Measured properties

Experiments find that Ni (Fm-3m, fcc) has a heat of fusion of 18 kJ/mol.
Experiments find that Re2O7 has a heat of fusion of 63 kJ/mol.
Experiments find that Zn has a heat of fusion of 7.3 kJ/mol.
Experiments find that SO3 (γ) has a heat of fusion of 8.6 kJ/mol.
Experiment gives GeI4 a heat of fusion of 19 kJ/mol.
Experiment gives HCl (solid) a heat of fusion of 2 kJ/mol.